Reported measurements

Al2O3 (at 8.834e+06 nm, alumina, millimetre-wave at 33.9 GHz) | experimental | refractive index 3.119
Y3Al5O12 (at 1064 nm, garnet, Nd-doped) | experimental | refractive index 1.82
Cu (at 560 nm, 298 K) | experimental | refractive index 0.826
MgAl2O4 (Fd-3m, ceramic, at 3000 nm, spinel) | experimental | refractive index 1.665
KFe3(SO4)2(OH)6 (at 589 nm, jarosite, single value) | experimental | refractive index 1.82
Ca(UO2)2(AsO4)2(H2O) (at 589 nm, sample heated at 110 degrees, along c) | experimental | refractive index 1.615
Al6(PO4)5(OH)3(H2O)23 (at 589 nm, vashegyite, least principal value) | experimental | refractive index 1.47
Na2SO4 (at 589 nm, orthorhombic, middle principal value) | experimental | refractive index 1.473
CdGeP2 (I-42d, at 800 nm, chalcopyrite, in the basal plane) | experimental | refractive index 3.4833
TiO2 (P42/mnm, at 700 nm, rutile, fully oxidized, along c) | experimental | refractive index 2.827
TlBr (long-wavelength limit, n infinity) | experimental | refractive index 2.302
FePO4(H2O)2 (P21/c, at 589 nm, phosphosiderite, middle principal value) | experimental | refractive index 1.725
As2S3 (amorphous, at 10000 nm, glass) | experimental | refractive index 2.3815
CaCO3 (at 500 nm, aragonite, middle principal value) | experimental | refractive index 1.681
MnSn(BO3)2 (R-3, at 589 nm, tusionite, dolomite type, in the basal plane) | experimental | refractive index 1.854
LiF (film, at 550 nm) | experimental | refractive index 1.3